## NiTiO3 (R-3, ilmenite)
Experimental results
Curie-Weiss temperature: -13 K

## Yb2(SO4)3(H2O)8
Experimental results
Curie-Weiss temperature: -42 K

## Mn2.7Mg0.1Al0.2O4 (I41/amd, tetragonal spinel, from susceptibility at 80-340 K)
Experimental results
Curie-Weiss temperature: -262 K

## CeRh0.8Pd0.2Sn (P-62m, polycrystal, ZrNiAl type, preferentially oriented grains, fit above 100 K, along c)
Experimental results
Curie-Weiss temperature: -13 K

## CeGa2 (P6/mmm, AlB2 type, along c)
Experimental results
Curie-Weiss temperature: -107 K

## ErNiSi2 (Cmcm, CeNiSi2 type)
Experimental results
Curie-Weiss temperature: 4 K

## LaFe4Al8 (I4/mmm, ThMn12 type)
Experimental results
Curie-Weiss temperature: -68 K

## Pb0.934Gd0.066Te (Fm-3m, NaCl structure, n-type, Curie-Weiss fit over 20-200 K)
Experimental results
Curie-Weiss temperature: -3.8 K